Experiments find that Tm5(BO3)2F9 (293 K) has a unit cell of a = 20.309 Å, b = 6.062 Å, c = 8.226 Å.

Experiment gives V (polycrystal, 99.74% V, 0.1% O, 0.01% H, 293 K) a unit cell of a = 3.031 Å.

Experiment gives WOCl3Br (I4, tetragonal) a unit cell of a = 8.52 Å, c = 3.98 Å.

Experiment gives CaNi5 (P6/mmm, CaCu5 type) a unit cell of a = 4.95 Å, c = 3.936 Å.

Experiments find that RbCuF3 (powder, tetragonal distorted perovskite, smaller tetragonal cell, 298 K) has a unit cell of a = 4.26 Å, c = 3.95 Å.

Experiment gives K2NaBi(NO2)6 (J2_1 or related structure) a unit cell of a = 10.88 Å.

Experiments find that CdMg(CO3)2 (cation-disordered, hexagonal axes) has a unit cell of a = 4.775 Å, c = 15.678 Å.

Experiment gives Pb6Sb14S27 (P63, zinckenite) a unit cell of a = 22.148 Å.